Values from experiment

- W0.85Re0.15 (Im-3m, A2 (bcc), low-temperature limit, calorimetric): Debye temperature (experimental) 365 K
- Pd: Debye temperature (experimental) 267 K
- Ti (approximate): Debye temperature (experimental) 430 K
- Mg2SiO4 (Pnma, forsterite, low-temperature limit, elastic): Debye temperature (experimental) 766 K
- In (extrapolated to 0 K, normal state, calorimetric): Debye temperature (experimental) 109 K
- CsI (Pm-3m, CsCl structure, near 0 K, elastic, 0 K): Debye temperature (experimental) 126.2 K
- Tm (low-temperature limit): Debye temperature (experimental) 200 K
- Cu (Debye fit where cv is half the Dulong-Petit value, calorimetric): Debye temperature (experimental) 315 K